$E_g$(dicalcium stannide (Ca2Sn)) = 0.9 eV. For CaMnBi2, the band gap is zero.